Reported measurements

Dy (β, bcc) was studied experimentally, and its melting point equals 1407 °C.
Fe2O3 was studied experimentally, and its melting point equals 1539 °C.
HfO2 was studied experimentally, and its melting point equals 2810 °C.
As measured, Co(NH3)2Cl2 (α) is found to have a melting point of 273 °C.
As measured, Na7U6F31 is found to have a melting point of 718 °C.
Mo4O11 (incongruent, peritectic decomposition) was studied experimentally, and its melting point equals 818 °C.
As measured, GaSe (from phase diagram) is found to have a melting point of 938 °C.
CaGdAlO4 was studied experimentally, and its melting point equals 1830 °C.